{"formula": "SiO2 (γ-tridymite, low-temperature form, below 390 K, 298 K)", "source": "measured", "standard entropy [cal/(mol K)]": 10.4}
{"formula": "YRe2 (298 K)", "source": "measured", "standard entropy [cal/(mol K)]": 26.3}
{"formula": "Hg2Cl2 (298.15 K)", "source": "measured", "standard entropy [cal/(mol K)]": 46.8}
{"formula": "Au2O3 (298 K)", "source": "measured", "standard entropy [cal/(mol K)]": 31.15}